Measured properties

- P2O5 (293 K): heat capacity (measured) 24.1 cal/(mol K)